Experimental results

| compound | unit cell, lab-measured |
|---|---|
| Pr0.75Na0.25Mn0.95Fe0.05O3 (powder, orthorhombic perovskite, 298 K) | a = 5.435 Å, b = 5.444 Å, c = 7.693 Å |